compound, source, melting point [°C]
ZnIn2Se4 (defect chalcopyrite), experimental, 977
PbS (galena), experimental, 1120
AuF5, experimental, 75
CaAl12O19 (hexagonal), experimental, 1850
Cu2GeSe3, experimental, 783
TlBr, experimental, 458
Mo2Ge3 (incongruent), experimental, 1520
AgCl, experimental, 468
"Ir3V (Pm-3m, L1_2)", experimental, 2100
Ni3S2 (incongruent), experimental, 806
"Cd(ClO4)2(H2O)2 (α, congruent melting of the hydrate)", experimental, 158
ZrSi, experimental, 2150
K2CrO4, experimental, 974
"HfC (Fm-3m, NaCl type)", experimental, 3950
MgCaV2O7 (incongruent), experimental, 885
K2NbF7, experimental, 730
CsVF4 (incongruent), experimental, 885
Fe2Si, experimental, 1210
InCdCl3 (β), experimental, 369
SbCl3, experimental, 75
GdI3 (hexagonal), experimental, 925
"CdSe (P63mc, wurtzite)", experimental, 1240
KOH, experimental, 403
In5Se6 (incongruent), experimental, 660
Ar (solid), experimental, -190
Zn(NO3)2(H2O)2, experimental, 55
"LaBr3 (P63/m, Ce-doped, 0.5 mol%)", experimental, 783
ZrC, experimental, 3450
S (β), experimental, 119
SrCdGeS4 (orthorhombic), experimental, 958
HgGa2Se4 (incongruent), experimental, 877
Re, experimental, 3160